Laboratory data

In the laboratory, Cu (373 K) shows a resistivity of 2.24 μΩ cm.

In the laboratory, Cu (conductivity, approximate, 298 K) shows a resistivity of 1.7 μΩ cm.

In the laboratory, YBa2Cu3O7 (film, epitaxial c-oriented on LaAlO3, in the basal plane, 100 K) shows a resistivity of 160 μΩ cm.

According to lab measurements, Nb (273 K) has a resistivity of 15.2 μΩ cm.

In the laboratory, Pt0.68Rh0.32 (1273 K) shows a resistivity of 32 μΩ cm.

According to lab measurements, C (graphite, approximate conductivity along the layers, in the basal plane) has a resistivity of 40 μΩ cm.

According to lab measurements, Zn (hcp, 293 K) has a resistivity of 5.92 μΩ cm.

According to lab measurements, Co (293 K) has a resistivity of 5.25 μΩ cm.